Measured properties

## Hf
Measured results
melting point: 2488 K

## SiH3CN
Measured results
melting point: 307 K

## Ce2(WO4)3 (C2/c, monoclinic)
Measured results
melting point: 1338 K

## B4C (R-3m)
Measured results
melting point: 2720 K

## YbCl3
Measured results
melting point: 1143 K

## V2O3 (trigonal)
Measured results
melting point: 2240 K

## CdGeP2
Measured results
melting point: 1073 K

## Al2Te3O9
Measured results
melting point: 993 K

## U (Im-3m, γ)
Measured results
melting point: 1405 K

## HfC
Measured results
melting point: 4155 K

## Cl2 (orthorhombic)
Measured results
melting point: 172.2 K

## Sb2Te3
Measured results
melting point: 892 K

## NbBr5
Measured results
melting point: 538 K

## WC (hexagonal, incongruent, to melt and graphite, approximate)
Measured results
melting point: 3050 K

## ZnGeP2 (tetragonal)
Measured results
melting point: 1300 K

## Rb2Si2O5
Measured results
melting point: 1363 K

## Cr
Measured results
melting point: 2160 K

## Ta
Measured results
melting point: 3288 K

## V (bcc)
Measured results
melting point: 2180 K

## SiO2 (quartz, metastable melting point)
Measured results
melting point: 1698 K

## WC (hexagonal, approximate)
Measured results
melting point: 3060 K

## H2SeO4 (orthorhombic)
Measured results
melting point: 335.6 K

## PSF2Br
Measured results
melting point: 136.1 K

## H2S
Measured results
melting point: 187.6 K